CaMgSi2O6 (diopside, yellow light, greatest principal value) was studied experimentally, and its refractive index equals 1.7026.
MgAl2O4 (Fd-3m, at 589 nm, spinel, made from fusion) was studied experimentally, and its refractive index equals 1.72.
As measured, CaCO3 (R-3c, at 589 nm, calcite, typical value, along c) is found to have a refractive index of 1.486.
(NH4)3UO2F5 (at 589 nm, middle principal value) was studied experimentally, and its refractive index equals 1.486.
NaCl (at 587.6 nm, rock salt, relative to air, 293 K) was studied experimentally, and its refractive index equals 1.5444.
As measured, SiO2 (quartz, visible wavelengths) is found to have a refractive index of 1.54.
As measured, Na4P2O7(H2O)10 (at 535 nm, greatest principal value) is found to have a refractive index of 1.4629.
As measured, MnSiO3 (at 589 nm, rhodonite, natural mineral, may contain Ca, middle principal value) is found to have a refractive index of 1.725.
As measured, Ca2Al2SiO7 (P-421m, at 589 nm, gehlenite, synthetic, in the basal plane) is found to have a refractive index of 1.669.
CuSO4 (Pnma, at 589 nm, chalcocyanite, middle principal value) was studied experimentally, and its refractive index equals 1.733.
As measured, SiO2 (P4232, at 589 nm, melanophlogite) is found to have a refractive index of 1.425.
MgF2 (green light, in the basal plane) was studied experimentally, and its refractive index equals 1.378.
As measured, Cu (film, at 656 nm, electrolytically deposited) is found to have a refractive index of 0.35.
As measured, Na2B5O8(OH)(H2O) (at 589 nm, biringuccite, monoclinic crystal) is found to have a refractive index of 1.539.
As measured, CdS (at 633 nm, uniaxial crystal, along c) is found to have a refractive index of 2.477.
As measured, PbS (at 6000 nm) is found to have a refractive index of 4.19.
As measured, Pb(UO2)(SiO4)(H2O) (P21/c, at 589 nm, kasolite, greatest principal value) is found to have a refractive index of 1.95.
ZrSiO4 (I41/amd, at 589 nm, zircon, high zircon, in the basal plane) was studied experimentally, and its refractive index equals 1.925.
As measured, RbMnCl3 (P63/mmc, at 546.1 nm, hexagonal, in the basal plane) is found to have a refractive index of 1.696.
P2O5 (at 589 nm, M form, in the basal plane) was studied experimentally, and its refractive index equals 1.469.
Al2O3 (R-3c, at 632.8 nm, corundum, along c) was studied experimentally, and its refractive index equals 1.7579.
Se (amorphous, at 589.3 nm, glassy) was studied experimentally, and its refractive index equals 2.93.
HgGa2S4 (at 1064 nm, along c, 298 K) was studied experimentally, and its refractive index equals 2.5.
BaTi(SiO3)3 (at 589 nm, greatest principal value) was studied experimentally, and its refractive index equals 1.804.